| composition | static permittivity, measured |
|---|---|
| Ba5Nb3TaO15 (ceramic, at microwave frequencies) | 37.2 |
| CaCO3 (tensor component 22, at 94 GHz, along b, 298 K) | 8.69 |